Co2SiO4 (beta spinel, mean over SiO4 tetrahedron, for Si-O) by measurement -> bond length 1.6 Å
Ar (fcc, for Ar-Ar) by measurement -> bond length 3.8 Å
Hg0.75Re0.25Sr2Ca2Cu3O8 (Hg-1223, dumbbell (apical) bond, as prepared, for Hg-O) by measurement -> bond length 2 Å
YB2C (tetragonal, for Y-C) by measurement -> bond length 2.5 Å
VO(OH)2 (C2/c, duttonite, shortest V-O (vanadyl) distance, for V-O) by measurement -> bond length 1.6 Å
Hf (P63/mmc, hcp, for Hf-Hf, 298 K) by measurement -> bond length 3.1 Å
Ba(MnO4)2 (for Mn-O) by measurement -> bond length 1.7 Å
SiC (zinc blende, for Si-C) by measurement -> bond length 1.9 Å
Y3Ga5O12 (Ia-3d, garnet, shorter of the two dodecahedral-site bond lengths, for Y-O) by measurement -> bond length 2.3 Å
Cd (for Cd-Cd) by measurement -> bond length 3 Å
Br2 (orthorhombic, for Br-Br, 123 K) by measurement -> bond length 2.3 Å
Ca2(PO4)Cl (mean over PO4 tetrahedra, for P-O) by measurement -> bond length 1.5 Å